Laboratory data

| composition | melting point [°C], experimental |
|---|---|
| TaCl5 | 216.2 |
| CdF2 | 1047 |
| Sm2O3 (in air) | 2350 |
| GeTe | 724 |
| NaBiCl4 | 243 |
| Ag2CrO4 | 665 |
| AgInSnS4 (cubic) | 720 |
| MoC (α) | 2600 |
| CoI2 (alpha, in vacuum) | 515 |
| TaCr2 | 2020 |
| CuTi2 (I4/mmm, γ, MoSi2 type, congruent) | 1010 |
| LiPr(SO4)2 (incongruent, from anhydrous sulfates) | 720 |
| K2CoF4 (congruent) | 858 |
| CoGa (Pm-3m, B2) | 1200 |
| MoF6 | 17.5 |
| FeSi2 (high-temperature ζα) | 1220 |